Reported measurements

composition & method & thermal conductivity [W/(m K)] \\
\hline
Fe (typical value, 298 K) & experiment & 75.31 \\
SiC (ceramic, doped with small amount of BeO) & experiment & 270 \\
MoBe12 (ceramic, 1700 K) & experiment & 30.3 \\
Cu (373 K) & experiment & 379 \\
Al (80 K) & experiment & 430 \\
C (graphite, pyrolytic, in the basal plane, 1300 K) & experiment & 400 \\
Al2O3 (ruby, Cr-doped, 0.05 wt%, 300 K) & experiment & 42 \\
CdS (impurities at least 1e16 cm-3, along c, 80 K) & experiment & 97 \\
ZrSiO4 (zircon, natural mineral, along c, 366 K) & experiment & 4.05 \\
Al2O3 (ceramic, 99% alumina ceramic, density 3.83 g/cm3, 300 K) & experiment & 29.3 \\
Pb (face-centered cubic, 291 K) & experiment & 34.7 \\
Be (1200 K) & experiment & 79 \\
PbS (8e+17 carriers per cm³, n-type, 77 K) & experiment & 3.9 \\
MgAl2O4 (ceramic, spinel, average of commercial products, 298 K) & experiment & 17 \\
Pb (298 K) & experiment & 33.6 \\
Al2O3 (1773 K) & experiment & 5.5 \\